Values from experiment

formula & method & density [g/cm³] \\
\hline
NbSi2 (hexagonal) & experiment & 5.45 \\
C (Fd-3m, diamond, theoretical (X-ray) density) & experiment & 3.514 \\
PCl5 (298 K) & experiment & 2.12 \\
Zn3P2 (P42/nmc, tetragonal, calculated from unit cell) & experiment & 4.54 \\
NaFe3S5(H2O)2 (coyoteite, calculated from X-ray cell) & experiment & 2.88 \\
InLaTe3 (hexagonal) & experiment & 6.89 \\
MnFe2(PO4)2(OH)2(H2O)4 (P21/c, earlshannonite) & experiment & 2.9 \\
Nd & experiment & 6.89 \\
NO2HS2O7 & experiment & 2.1788 \\
Cu(NO3)2(H2O)3 (rhombic) & experiment & 2.32 \\
CaMgSi2O6 (diopside, natural, 298 K) & experiment & 3.27 \\
Ag2Sr6FeSn4S16 (cubic, calculated from X-ray cell) & experiment & 4.075 \\
Ba(Ca0.5W0.5)O3 (perovskite-type) & experiment & 6.685 \\
Ca5Ta2TiO12 (Pnma, ceramic, orthorhombic perovskite, theoretical (X-ray) density) & experiment & 5.41 \\
TlBiTe2 (R-3m, rhombohedral) & experiment & 8.06 \\
Sr(Cr0.5Ta0.5)O3 (perovskite-type) & experiment & 6.842 \\
PbFe12O19 (P63/mmc, magnetoplumbite, 298 K) & experiment & 5.6 \\
Mg1.84Fe0.16SiO4 (olivine, 298 K) & experiment & 3.299 \\
Fe2O3 (R-3c, hematite, specific gravity) & experiment & 5.26 \\
Cu (worked pure copper, 293 K) & experiment & 8.93 \\
ZnSe (Irtran 4) & experiment & 5.27 \\
Sr2ZnGe2OS6 (tetragonal, calculated from X-ray cell) & experiment & 3.588 \\
CuO (tenorite, artificial) & experiment & 6.45 \\
SiC (theoretical density) & experiment & 3.2 \\